Values from experiment

Experiment gives Ag0.954Sb0.046 (for Ag) a diffusion prefactor D0 of 0.0056 cm²/s.
Experiments find that Ni0.524Ga0.476 (polycrystal, for Ni, 1083 to 1384 K) has a diffusion prefactor D0 of 5.143 cm²/s.
Experiments find that Ag0.935Cd0.065 (for Ag, 773 to 1173 K) has a diffusion prefactor D0 of 0.31 cm²/s.
Experiment gives Ni (low concentration, for Ti) a diffusion prefactor D0 of 0.86 cm²/s.
Experiment gives Si (for As) a diffusion prefactor D0 of 0.5 cm²/s.
Experiment gives NdFe11Ti (powder, for N) a diffusion prefactor D0 of 0.065 cm²/s.
Experiments find that InSb (for Ni) has a diffusion prefactor D0 of 1e-07 cm²/s.
Experiments find that Fe (Fm-3m, γ (fcc), <0.04 wt% B, for B, 1223 to 1573 K) has a diffusion prefactor D0 of 0.002 cm²/s.
Experiments find that Zn0.9932Ag0.0068 (for Ag, along c, 593 to 688 K) has a diffusion prefactor D0 of 0.35 cm²/s.
Experiment gives ZnFe2O4 (ceramic, for Zn, 1173 to 1623 K) a diffusion prefactor D0 of 880 cm²/s.
Experiments find that KCl (O2- ion, for O) has a diffusion prefactor D0 of 0.0015 cm²/s.
Experiments find that Si (interstitial diffuser, for Li, 298 to 1623 K) has a diffusion prefactor D0 of 0.0025 cm²/s.
Experiment gives Co0.3Ni0.7 (intrinsic diffusion in concentration gradient, for Co, 1263 to 1423 K) a diffusion prefactor D0 of 0.457 cm²/s.
Experiments find that Pt (for Pt) has a diffusion prefactor D0 of 0.22 cm²/s.
Experiment gives Fe (γ, for C) a diffusion prefactor D0 of 0.7 cm²/s.
Experiment gives Ti (polycrystal, β, second of two Arrhenius terms, for Fe, 1173 to 1873 K) a diffusion prefactor D0 of 2.7 cm²/s.